Values from experiment

- VO(PO4) (β): unit cell (measured) a = 7.77 Å, b = 6.14 Å, c = 6.96 Å
- TaS1.6 (P-3m1, α, CdI2 type (C6), S-poor limit, about 61.5 at.% S): unit cell (measured) a = 3.32 Å, c = 6.28 Å
- Zr (Im-3m, beta, body-centered cubic): unit cell (measured) a = 3.61 Å
- MnAl(PO3OH)2(OH)(H2O)6 (sinkankasite, triclinic): unit cell (measured) c = 6.88 Å
- AlN (F-43m, zincblende, 298 K): unit cell (measured) a = 4.38 Å
- PbSeO3 (monoclinic): unit cell (measured) a = 4.53 Å, b = 5.51 Å, c = 6.86 Å
- FeSb2 (loellingite, 298 K): unit cell (measured) b = 6.53 Å
- Ni3Sb (cubic): unit cell (measured) a = 6.07 Å
- Ba14AlSb11 (tetragonal, 298 K): unit cell (measured) a = 18.36 Å, c = 24.15 Å
- MgCa4Al4(PO4)6(OH)4(H2O)12 (montgomeryite, monoclinic): unit cell (measured) b = 24.08 Å
- Sb (R-3m, A7): unit cell (measured) a = 4.3 Å, c = 11.22 Å
- EuTe: unit cell (measured) a = 6.6 Å
- Ni2Ga3 (P-3m1, D5_13): unit cell (measured) a = 4.05 Å, c = 4.88 Å
- Tm3Ni11Ge4 (P63/mmc, Sc3Ni11Si4 type): unit cell (measured) a = 8.28 Å, c = 8.69 Å
- K (Im-3m, bcc, 5 K): unit cell (measured) a = 5.23 Å
- LuB66 (Fm-3c, YB66 type, boron-rich sample): unit cell (measured) a = 23.41 Å
- Ni3Sn2 (P63/mmc, HT, InNi2 type, Ni-rich limit of homogeneity range at 500 C): unit cell (measured) a = 4.13 Å, c = 5.2 Å
- SrMoO4 (I41/a, H0_4 type): unit cell (measured) a = 5.38 Å, c = 11.98 Å
- ScBe13 (Fm-3c, NaZn13 type): unit cell (measured) a = 10.1 Å
- Ba5Si8O21 (monoclinic): unit cell (measured) a = 32.67 Å
- Co(NH3)6(SO4)(ClO4) (K2PtCl6 type): unit cell (measured) a = 10.95 Å
- TlBa2Ca3Cu4O11 (Tl1234, nominal composition): unit cell (measured) a = 3.85 Å, c = 19.1 Å
- Th0.39Ge0.61 (monophasic alloy, 61 at-% Ge): unit cell (measured) a = 5.88 Å, b = 5.86 Å, c = 14.22 Å
- AgHgSI (high-temperature orthorhombic): unit cell (measured) c = 7.07 Å